Task: give the experimental result for La0.80Ca0.20MnO3 (orthorhombic).
Answer: saturation magnetisation 0.76 T

Q: What saturation magnetisation has been measured for Fe2O3 (powder, γ, inverse spinel, acicular submicron recording particles)?
A: 0.4 T.

Q: What saturation magnetisation has been measured for Co66Fe4Ni1B14Si15 (amorphous, metallic glass, saturation induction)?
A: 0.55 T.

Task: give the experimental result for Fe3O4 (powder, approximate).
Answer: saturation magnetisation 0.56 T